Laboratory data

According to lab measurements, FeS2 (Pa-3, pyrite, for S-S) has a bond length of 2.2 Å.
According to lab measurements, RbCl (Fm-3m, NaCl type (B1), for Rb-Cl) has a bond length of 3.3 Å.
In the laboratory, SmCl(OH)2 (P21/m, for Sm-Cl) shows a bond length of 2.7 Å.
In the laboratory, Mn0.98CoGe (Pnma, TiNiSi type, for Co-Ge, 296 K) shows a bond length of 2.3 Å.
According to lab measurements, ZrSiO4 (I41/amd, zircon, mean over the polyhedron, for Si-O) has a bond length of 1.6 Å.
According to lab measurements, ThO2 (Fm-3m, thorianite, for Th-O) has a bond length of 2.4 Å.
In the laboratory, CsBr (for Cs-Br, 298 K) shows a bond length of 3.7 Å.
According to lab measurements, SnWO4 (α, mean, 4-coordinate Sn, for Sn-O) has a bond length of 2.3 Å.
In the laboratory, CrO2 (P42/mnm, rutile, the other two bonds, for Cr-O) shows a bond length of 1.9 Å.
In the laboratory, NpSi2 (I41/amd, α-ThSi2 type, for Si-Si) shows a bond length of 2.3 Å.
In the laboratory, RbBr (Fm-3m, rock-salt, for Rb-Br) shows a bond length of 3.4 Å.
According to lab measurements, Sb2O3 (Pccn, valentinite (orthorhombic), for Sb-O) has a bond length of 2 Å.
In the laboratory, BaCaAlF7 (mean, 8-coordinate Ca2 site, for Ca-F) shows a bond length of 2.4 Å.
According to lab measurements, Ag8GeS6 (argyrodite, mean of GeS4 tetrahedron, for Ge-S) has a bond length of 2.2 Å.
According to lab measurements, Ba1.14Mo8O16 (triclinic, Mo(2)-O(3), regular clusters, for Mo-O) has a bond length of 2 Å.
In the laboratory, NiSO3(H2O)6 (R3, hexagonal, to water molecule I, for Ni-O) shows a bond length of 2 Å.